As measured, Ru (polycrystal, sintered rod, 94% dense, 99.99% pure, 273 K) is found to have a resistivity of 6.67 μΩ cm.
Fe (99.9% Fe) was studied experimentally, and its resistivity equals 10 μΩ cm.
As measured, Zr (303 K) is found to have a resistivity of 49 μΩ cm.
As measured, Ni (bulk value) is found to have a resistivity of 6.8 μΩ cm.
Pb (conductivity, wire, 373 K) was studied experimentally, and its resistivity equals 27.7 μΩ cm.
K (polycrystal, 80 K) was studied experimentally, and its resistivity equals 1.34 μΩ cm.
As measured, Ag (bulk electrical conductivity) is found to have a resistivity of 1.61 μΩ cm.
Cu0.674Au0.326 (273 K) was studied experimentally, and its resistivity equals 12.7 μΩ cm.
Pd0.925Cr0.075 (electrical conductivity, 373 K) was studied experimentally, and its resistivity equals 42.7 μΩ cm.
Na0.02Pb0.98 (373 K) was studied experimentally, and its resistivity equals 35.8 μΩ cm.
As measured, Ni (fcc, 293 K) is found to have a resistivity of 6.97 μΩ cm.
As measured, C (graphite, natural crystal, Ticonderoga, along a) is found to have a resistivity of 38 μΩ cm.
Hg (polycrystal, solid, solid at melting point, 234 K) was studied experimentally, and its resistivity equals 24.4 μΩ cm.
As measured, UPt3 (along c, 300 K) is found to have a resistivity of 130 μΩ cm.
As measured, Rh (298 K) is found to have a resistivity of 4.81 μΩ cm.
As measured, Co (highly purified, vacuum annealed, 293 K) is found to have a resistivity of 6.3 μΩ cm.
Nd was studied experimentally, and its resistivity equals 63.7 μΩ cm.
Ho (P63/mmc, α, hcp, in the basal plane, 298 K) was studied experimentally, and its resistivity equals 102 μΩ cm.
Rh (fcc, about 99.9% purity, 800 K) was studied experimentally, and its resistivity equals 16 μΩ cm.
As measured, Ho5Co6Sn18 (I41/acd, Tb5Rh6Sn18 type, 300 K) is found to have a resistivity of 188 μΩ cm.
As measured, YBa2Cu3O7 (film, c-axis oriented laser-ablated film on sapphire, approximate, in the basal plane, 300 K) is found to have a resistivity of 500 μΩ cm.
Re (hexagonal, 273 K) was studied experimentally, and its resistivity equals 18.6 μΩ cm.
Hg (solid, conductivity, solid, 89.7 K) was studied experimentally, and its resistivity equals 6.969 μΩ cm.
As measured, Ta (polycrystal, powder metallurgy, read from smoothed curve) is found to have a resistivity of 13.6 μΩ cm.
As measured, Cu (conductivity, low-frequency average, 298 K) is found to have a resistivity of 1.72 μΩ cm.
As measured, Pt0.916W0.084 (resistance wire alloy, 293 K) is found to have a resistivity of 68 μΩ cm.
As measured, Cu (approximate value, 273 K) is found to have a resistivity of 1.54 μΩ cm.
As measured, UN0.96C0.04 (298 K) is found to have a resistivity of 158 μΩ cm.
As measured, WSi2 (film, co-sputtered film, 300 K) is found to have a resistivity of 70 μΩ cm.
Sc (along c, 298 K) was studied experimentally, and its resistivity equals 28.69 μΩ cm.
As measured, Sc (hexagonal, printed as conductivity, 300 K) is found to have a resistivity of 55.2 μΩ cm.
SN (linear polymer (SN)x, conductivity, along the chains, highest-conductivity direction, 300 K) was studied experimentally, and its resistivity equals 200 μΩ cm.